Measured properties

compound & method & unit cell \\
\hline
KNiF3 (perovskite, cubic or pseudocubic cell) & experiment & a = 4.012 Å \\
YbMn2O5 (298 K) & experiment & a = 7.23 Å, b = 8.4 Å, c = 5.67 Å \\
Al1.99Cr0.01SiO5 (powder, kyanite, natural crystal, triclinic) & experiment & a = 7.112 Å, b = 7.842 Å, c = 5.574 Å \\
LaGaO3 (perovskite, cubic or pseudocubic cell) & experiment & a = 3.9 Å \\
Sc2C (CdCl2 type, 298 K) & experiment & a = 3.337 Å, c = 16.347 Å \\
Pb2Bi (P63/mmc, hcp) & experiment & a = 3.49 Å, c = 5.79 Å \\
K2HgFe(NO2)6 (J2_1 or related type, cubic) & experiment & a = 10.24 Å \\
Li8(HPO4)(BePO4)6(H2O) (P31c, losod type, 298 K) & experiment & a = 11.504 Å, c = 9.273 Å \\
(NH4)2AgBi(NO2)6 (J2_1 or related structure) & experiment & a = 11.1 Å \\
YOF (P4/nmm, γ, PbFCl type) & experiment & a = 3.938 Å, c = 5.47 Å \\
BaFe4As12 (Im-3, filled skutterudite) & experiment & a = 8.398 Å \\
GaN (300 K) & experiment & a = 3.189 Å, c = 5.186 Å \\
Si2Te3 (P31c, hexagonal) & experiment & a = 7.43 Å, c = 13.47 Å \\
Li4ZnTeO6 (polycrystal, monoclinic) & experiment & a = 5.222 Å, b = 8.928 Å, c = 5.168 Å \\
PtMg (P213, B20) & experiment & a = 4.86 Å \\
SmCl3(H2O)6 (298 K) & experiment & c = 8 Å \\
AlO(OH) (diaspore (α)) & experiment & a = 4.4 Å, b = 9.42 Å, c = 2.85 Å \\
Ni2P (P-62m, Ni2P type, annealed at 880 C, multiphase sample) & experiment & a = 5.861 Å \\
Ag0.55Hg0.45 (P63/mmc, A3) & experiment & a = 2.99 Å, c = 4.85 Å \\
UAlFe (P63/mmc, MgZn2 type (C14)) & experiment & a = 5.216 Å, c = 8.13 Å \\
MnF2 (P42/mnm, rutile) & experiment & a = 4.873 Å, c = 3.31 Å \\
Fe2O3 (Fd-3m, maghemite (defect spinel)) & experiment & a = 8.34 Å \\
Na2SnSe3 (monoclinic) & experiment & a = 7.244 Å, b = 16.218 Å, c = 6.174 Å \\
BaTiO3 (P4mm, powder, tetragonal perovskite) & experiment & a = 4.002 Å, c = 4.017 Å \\
NaNbO3 (perovskite, slightly distorted cubic, pseudocubic cell, 298 K) & experiment & a = 3.9 Å \\
Na2Te (Fm-3m, antifluorite) & experiment & a = 7.329 Å \\
Mn0.33NbS2 (P6322, 293 K) & experiment & a = 5.785 Å, c = 12.638 Å \\
InPd3 (tI2, face-centred tetragonal cell, c/a 0.93) & experiment & a = 4.07 Å \\
Gd2Co17 (R-3m, Th2Zn17 type) & experiment & a = 8.365 Å, c = 12.184 Å \\
NaVF4 (NaNbO2F2 type) & experiment & a = 7.896 Å, b = 5.355 Å, c = 7.542 Å \\
BMn4 (oF40) & experiment & a = 14.53 Å, b = 7.293 Å, c = 4.209 Å \\
TiHg (P4/mmm, CuAu (L1_0) type, face-centred tetragonal cell) & experiment & a = 4.256 Å, c = 4.041 Å \\